Values from experiment

Na2HAsO4(H2O)12 (at 671 nm, monoclinic, greatest principal value) was studied experimentally, and its refractive index equals 1.448.

As measured, Cs2Zn(SO4)2(H2O)6 (at 589 nm, Tutton's salt, least principal value) is found to have a refractive index of 1.5022.

CaUO2(CO3)2(H2O)5 (at 589 nm, middle principal value) was studied experimentally, and its refractive index equals 1.559.

PbWO4 (at 589 nm, stolzite) was studied experimentally, and its refractive index equals 2.269.

As measured, CaMgB6O11(H2O)6 (P2/c, at 589 nm, hydroboracite, greatest principal value) is found to have a refractive index of 1.572.

Eu2O3 (at 589 nm, 7-coordinate polymorph) was studied experimentally, and its refractive index equals 2.07.

As measured, RbUF5 (greatest principal value) is found to have a refractive index of 1.527.

Al2SiO4F2 (at 590 nm, topaz, least principal value) was studied experimentally, and its refractive index equals 1.618.